Experimental results

## CdS (approximate, for Se, 1173 K)
Measured results
diffusion coefficient: 1.2e-09 cm²/s

## GaN (Mg+N implanted, gyrotron anneal only, 100 nm below Matano plane, for Mg, 1693 K)
Measured results
diffusion coefficient: 3.4e-12 cm²/s

## Ag (dilute, for Pd, 1123 K)
Measured results
diffusion coefficient: 1e-10 cm²/s

## PbTe (p-type crystal, In from gaseous source, approximate value, for In, 973 K)
Measured results
diffusion coefficient: 5e-09 cm²/s

## Al2O3 (ruby, doped with 0.5 mass% Cr, for Cr, 1473 K)
Measured results
diffusion coefficient: 5.81e-14 cm²/s

## La2Ni0.8Co0.2O4 (Ruddlesden-Popper, tracer diffusion coefficient D*, for O, 1073 K)
Measured results
diffusion coefficient: 9.8e-08 cm²/s

## Si (intrinsic Si, for Cu, 1173 K)
Measured results
diffusion coefficient: 5e-05 cm²/s

## Fe0.3Ni0.7 (self-diffusion (tracer) coefficient in homogeneous alloy, for Ni, 1473 K)
Measured results
diffusion coefficient: 1.5e-10 cm²/s

## Be (P63/mmc, α, hcp, Au-implanted, solubility-limited, for Au, in the basal plane, 1053 K)
Measured results
diffusion coefficient: 6.5e-11 cm²/s

## Ti0.9882Ni0.0118 (Im-3m, β, for Ti, 1184.15 K)
Measured results
diffusion coefficient: 1.15e-09 cm²/s

## ZrSiO4 (zircon, natural radiation-damaged crystals, from local fit to measured points, for He, 470 K)
Measured results
diffusion coefficient: 5.49e-17 cm²/s

## Be (α, Au-implanted, dilute Au, for Au, along c, 1053 K)
Measured results
diffusion coefficient: 4.3e-11 cm²/s

## Sm0.5Sr0.5CoO3 (tracer, oxygen content 3-delta, for O, 1163 K)
Measured results
diffusion coefficient: 8.6e-07 cm²/s

## Fe0.92Zn0.08 (Im-3m, α, chemical interdiffusion coefficient, for Zn, 1000 K)
Measured results
diffusion coefficient: 2.48e-12 cm²/s

## Ge (ion-implanted, furnace anneal, for As, 923 K)
Measured results
diffusion coefficient: 9e-14 cm²/s

## SiO2 (amorphous, vitreous silica, for P, 1273 K)
Measured results
diffusion coefficient: 8e-14 cm²/s

## U0.05Zr0.95 (polycrystal, for U, 1273 K)
Measured results
diffusion coefficient: 1.5e-09 cm²/s

## Nb (α, for H, 483 K)
Measured results
diffusion coefficient: 3.5e-05 cm²/s

## Zr (P63/mmc, α, for Fe, along c, 1133 K)
Measured results
diffusion coefficient: 2.85e-06 cm²/s

## WSi2 (for As, 1073 K)
Measured results
diffusion coefficient: 3.3e-12 cm²/s

## Ag0.834Zn0.166 (for Zn, 1073 K)
Measured results
diffusion coefficient: 9.3e-09 cm²/s

## Sn0.02Ti0.98 (β, intrinsic diffusion in a concentration gradient, for Ti, 1523 K)
Measured results
diffusion coefficient: 2.65e-09 cm²/s

## Ag2S (interdiffusion, about 5 mol% concentration difference, for Cu, 603 K)
Measured results
diffusion coefficient: 6.3e-06 cm²/s

## Fe (γ, for Co, 1373 K)
Measured results
diffusion coefficient: 3.4e-12 cm²/s

## Cu0.971In0.029 (intrinsic diffusion coefficient, for Cu, 970 K)
Measured results
diffusion coefficient: 2.4e-11 cm²/s

## Cu1.95Se (interdiffusion against Cu1.95Ag0.05Se, for Ag, 438 K)
Measured results
diffusion coefficient: 1.1e-06 cm²/s

## GaAs (F-43m, zincblende, for Hg, 1273 K)
Measured results
diffusion coefficient: 5e-14 cm²/s

## U (polycrystal, β, for Fe, 974 K)
Measured results
diffusion coefficient: 8.71e-09 cm²/s

## CoO (chemical diffusion coefficient, Cr-doped x=1.04e-3, in air, for Co, 1273 K)
Measured results
diffusion coefficient: 1.05e-06 cm²/s

## Si (for Ti, 1373 K)
Measured results
diffusion coefficient: 2.5e-08 cm²/s

## Ti0.9711Mo0.0289 (bcc, impurity diffusion, for Zr, 1473 K)
Measured results
diffusion coefficient: 1.54e-08 cm²/s

## Fe (γ, for N, 1223 K)
Measured results
diffusion coefficient: 6.5e-08 cm²/s